- TbCo3B2 (P6/mmm, 298 K): unit cell (lab-measured) c = 3.011 Å
- NbN0.908 (Fm-3m, polycrystal, delta, B1 (rock-salt)): unit cell (lab-measured) a = 4.379 Å
- MgVO3 (orthorhombic): unit cell (lab-measured) a = 5.291 Å, b = 10.018 Å, c = 5.239 Å
- BaThO3 (perovskite (E2_1), indexed as cubic perovskite type): unit cell (lab-measured) a = 4.49 Å
- Ta (Im-3m, bcc): unit cell (lab-measured) a = 3.32 Å
- PdH0.01 (α, approximate hydrogen content, 298 K): unit cell (lab-measured) a = 3.89 Å
- PbB4O7 (P21nm setting): unit cell (lab-measured) a = 4.251 Å, b = 4.463 Å, c = 10.86 Å
- Gd2Co7 (R-3m, β, Gd2Co7 type): unit cell (lab-measured) a = 5.022 Å, c = 36.24 Å
- Mn3GaC (Pm-3m, antiperovskite): unit cell (lab-measured) a = 3.895 Å
- GaPt2 (α): unit cell (lab-measured) a = 16.44 Å, b = 3.922 Å, c = 5.488 Å
- Na2Sr2Al2(PO4)F9 (bøggildite, monoclinic): unit cell (lab-measured) b = 10.464 Å
- Ga2Nd (P6/mmm, AlB2 type): unit cell (lab-measured) a = 4.27 Å, c = 4.27 Å
- Ni5P4 (P63mc, Ni5P4 type, annealed at 700 C, with NiP2): unit cell (lab-measured) a = 6.793 Å
- Li1.6Ni0.2Mn0.8O2.6 (R-3m, powder, α-NaFeO2 type, indexed on hexagonal α-NaFeO2 cell, weak superlattice peaks ignored): unit cell (lab-measured) a = 2.852 Å, c = 14.225 Å
- Li2AuSb (fcc, 16 atoms per cell): unit cell (lab-measured) a = 6.441 Å
- NbP (NbP type, room-temperature phase): unit cell (lab-measured) a = 3.325 Å, c = 11.38 Å
- Na3Fe(SO4)3 (hexagonal): unit cell (lab-measured) a = 13.415 Å, c = 9.025 Å
- PbSe (Fm-3m, rock-salt, 300 K): unit cell (lab-measured) a = 6.12 Å
- Ni2Si (θ, hexagonal, high-temperature): unit cell (lab-measured) a = 3.797 Å, c = 4.893 Å
- LiFe(SO4)F (powder, tavorite-type, triclinic): unit cell (lab-measured) a = 5.176 Å, b = 5.491 Å, c = 7.221 Å
- SiP2 (SiP2(r), GeAs2 type): unit cell (lab-measured) c = 3.436 Å
- GaPO4 (orthorhombic (pseudotetragonal), metastable modification): unit cell (lab-measured) c = 6.866 Å
- CsDy(SO4)2(H2O)4: unit cell (lab-measured) a = 6.49 Å, b = 19.017 Å, c = 8.773 Å
- Ti3(Sb0.8Ti0.2) (P63/mmc, DO19): unit cell (lab-measured) a = 5.96 Å, c = 4.8 Å